Some typical values of the band gap are 1.9 eV for AgInS₂ (chalcopyrite) and 0.65 eV for tetraindium triselenide.